According to lab measurements, Ba5(PO4)3F (hexagonal) has a melting point of 1670 °C.
According to lab measurements, Fe has a melting point of 1536 °C.
According to lab measurements, NpF6 has a melting point of 55 °C.
According to lab measurements, LiNbO3 (trigonal) has a melting point of 1257 °C.
According to lab measurements, Al (hard-drawn conductor wire) has a melting point of 658.7 °C.
In the laboratory, Am shows a melting point of 1180 °C.
In the laboratory, UAl2 (Fd-3m, MgCu2 type) shows a melting point of 1620 °C.
In the laboratory, Cl2 (solid) shows a melting point of -101.5 °C.